- C (diamond, approximate): thermal conductivity (measured) 22 W/(cm K)
- AlN (ceramic, hot-pressed at 1800 C with 0.5% Si and 0.5% MgO additives): thermal conductivity (measured) 0.63 W/(cm K)
- Bi (polycrystal, 298.2 K): thermal conductivity (measured) 0.079 W/(cm K)
- Y3Al5O12 (garnet): thermal conductivity (measured) 0.13 W/(cm K)
- C (Fd-3m, diamond, natural, listed as type Ib): thermal conductivity (measured) 10 W/(cm K)
- C (film, diamond): thermal conductivity (measured) 6.3 W/(cm K)
- Cr (highly purified specimen, 600 K): thermal conductivity (measured) 0.807 W/(cm K)
- Fe (Im-3m, bcc, 300 K): thermal conductivity (measured) 0.8 W/(cm K)
- Pt (high-purity, 100 K): thermal conductivity (measured) 0.775 W/(cm K)
- ZnO (ceramic, sintered, density 5.28 g/cm3, 319.3 K): thermal conductivity (measured) 0.29 W/(cm K)
- Ag (high-purity, 300 K): thermal conductivity (measured) 4.29 W/(cm K)
- Cr2O3 (solid near melting point): thermal conductivity (measured) 0.04 W/(cm K)
- Al2SiO4F2 (topaz, natural Brazil topaz, some OH may replace F, along b, 356.4 K): thermal conductivity (measured) 0.163 W/(cm K)
- Fe (commercial purity, typical value, 298 K): thermal conductivity (measured) 0.7 W/(cm K)
- In (10 K): thermal conductivity (measured) 4 W/(cm K)
- BeO (ceramic, 98% pure, 673 K): thermal conductivity (measured) 0.71 W/(cm K)